Measured properties

Li3TaO4 (β (low-temperature)) was studied experimentally, and its unit cell equals a = 8.51 Å.